Experiment gives Ga (along c, 293 K) a thermal conductivity of 16 W/(m K). Experiments find that SiO2 (amorphous) has a thermal conductivity of 1.3 W/(m K). Experiments find that Mg (P63/mmc, hcp) has a thermal conductivity of 157 W/(m K). Experiment gives Al2O3 (298 K) a thermal conductivity of 29 W/(m K).